Laboratory data

As measured, UAs (Fm-3m, NaCl type) is found to have a Curie-Weiss temperature of 32 K.
CsCuCl3 was studied experimentally, and its Curie-Weiss temperature equals 3 K.
EuH1.9 was studied experimentally, and its Curie-Weiss temperature equals 25 K.
As measured, CrNb4S8 (P63/mmc, fit at low temperatures) is found to have a Curie-Weiss temperature of -4 K.
EuZn2As2 (P-3m1, polycrystal, CaAl2Si2 type) was studied experimentally, and its Curie-Weiss temperature equals 21 K.
FeSc2S4 (spinel) was studied experimentally, and its Curie-Weiss temperature equals -45 K.
As measured, CePtSi2 is found to have a Curie-Weiss temperature of -17 K.
CoS2 was studied experimentally, and its Curie-Weiss temperature equals 161 K.
As measured, Mn0.60Rh0.40 is found to have a Curie-Weiss temperature of 403 K.
As measured, ErAl3 (Pm-3m, β) is found to have a Curie-Weiss temperature of -16 K.
U0.97Gd0.03Al2 was studied experimentally, and its Curie-Weiss temperature equals 0 K.
As measured, Gd2RhSi3 (AlB2-derived hexagonal) is found to have a Curie-Weiss temperature of 2 K.
CeAs (Fm-3m, NaCl type) was studied experimentally, and its Curie-Weiss temperature equals -21 K.
As measured, ErAl1.77Ni0.23 is found to have a Curie-Weiss temperature of 9 K.
UPb3 (Pm-3m, AuCu3 type) was studied experimentally, and its Curie-Weiss temperature equals -170 K.
Ru2MnSb was studied experimentally, and its Curie-Weiss temperature equals 91 K.